Values from experiment

- Ni0.590P0.023Sn0.388 (P63/mmc, Ni3Sn2 HT, InNi2 type, composition from microprobe): unit cell (measured) a = 4.059 Å, c = 5.146 Å
- CaTl3 (cubic): unit cell (measured) a = 4.794 Å
- Ir2Ge3Te3 (cubic cell): unit cell (measured) a = 8.956 Å
- Pb9As13S28 (liveingite, monoclinic): unit cell (measured) a = 8.43 Å
- NaCa(H2O)13Al3Si17O40 (terranovaite): unit cell (measured) a = 9.747 Å, b = 23.88 Å, c = 20.068 Å
- SrNi2Ge2 (I4/mmm, polycrystal, ThCr2Si2 type): unit cell (measured) a = 4.178 Å, c = 10.252 Å
- B6C1.1O0.33 (R-3m, α-rhombohedral boron type): unit cell (measured) a = 5.57 Å, c = 12.117 Å
- Sr8Ga16Ge30 (Pm-3n, type-I clathrate, 298 K): unit cell (measured) a = 10.738 Å
- BaTiO3 (P4mm, tetragonal, 298 K): unit cell (measured) a = 3.995 Å, c = 4.034 Å
- GaAs (undoped end of group IV doping series): unit cell (measured) a = 5.656 Å
- Re (293 K): unit cell (measured) a = 2.76 Å, c = 4.458 Å
- YBa1.8La0.2Cu2.8Ni0.2O7.11 (powder, orthorhombic): unit cell (measured) a = 3.819 Å, b = 3.891 Å, c = 11.678 Å
- KCa4Si8O20F(H2O)8 (S5_2): unit cell (measured) a = 9.02 Å, c = 15.87 Å
- Gd2Co2Ga (Mo2NiB2 type): unit cell (measured) a = 5.477 Å, b = 8.483 Å, c = 4.143 Å
- GdSb (Fm-3m, NaCl type): unit cell (measured) a = 6.217 Å
- Bi3.75Pr0.25Ti3O12 (powder, orthorhombic): unit cell (measured) a = 5.421 Å, b = 5.431 Å, c = 32.783 Å
- Ti2Pd3 (Au2V type): unit cell (measured) a = 4.61 Å, b = 14.33 Å, c = 4.64 Å
- YVO4 (I41/amd, zircon): unit cell (measured) a = 7.133 Å, c = 6.291 Å
- Mn5Ga6 (B-centred orthorhombic (1/0, 2/1) approximant, Al60Mn11Ni4 type): unit cell (measured) a = 7.7 Å, b = 12.5 Å, c = 23.6 Å
- NaSc(WO4)2: unit cell (measured) a = 5.08 Å, b = 11.2 Å, c = 5.08 Å
- Sc(H2O)2(BP2O8)(H2O) (hexagonal): unit cell (measured) a = 9.575 Å
- CaLaBaCu3O7 (P4mm, tetragonal Y:123 type): unit cell (measured) a = 3.869 Å, c = 11.614 Å
- La2O2S (P-3m1, Ce2O2S type): unit cell (measured) a = 4.04 Å, c = 6.89 Å
- Cs2KTbCl6 (Fm-3m, elpasolite (cubic K2NaAlF6 type)): unit cell (measured) a = 11.16 Å
- CaCO3 (aragonite, Pmcn setting): unit cell (measured) b = 7.97 Å
- GdHg (Pm-3m, CsCl type, 298 K): unit cell (measured) a = 3.719 Å
- IrSbTe (pyrite-type derivative, ordered, 298 K): unit cell (measured) a = 6.397 Å
- CuHfSi2 (P4/nmm, AsCuSiZr type): unit cell (measured) a = 3.732 Å, c = 8.99 Å
- V3B4 (orthorhombic): unit cell (measured) a = 3.03 Å, b = 13.18 Å, c = 2.986 Å
- Ni3Sn4 (D7a): unit cell (measured) a = 12.214 Å, b = 4.06 Å, c = 5.219 Å
- In (I4/mmm, A6, body-centred tetragonal cell, 298 K): unit cell (measured) a = 3.251 Å
- CuCl2 (monoclinic): unit cell (measured) a = 6.85 Å, b = 3.3 Å